- WC (liquid metal, nonreactive, with Cu, 1373 K): work of adhesion (lab-measured) 2.5 J/m²